Gd(NO3)3(H2O)5 (298 K) | experimental | density 2.41 g/cm³